Measured properties

formula	refractive index (measured)
BP (F-43m, at 454.5 nm, zincblende, 298 K)	3.34
K2Pt(NO2)2Br2Cl2 (least principal value)	1.778
Bi (at 668 nm, bulk metal)	1.96
Si (mean over 1.1-6.5 um)	3.5
Zr (at 632.8 nm, substrate under anodic oxide, from ellipsometric fit, 298 K)	2.21
CsF (at 1000 nm, cubic, 298 K)	1.472
NaCa3(UO2)(CO3)3(SO4)F(H2O)10 (at 589 nm, schroeckingerite, in the basal plane)	1.542
CaMgSiO4 (Pnma, at 589 nm, monticellite (olivine type), synthetic, greatest principal value)	1.652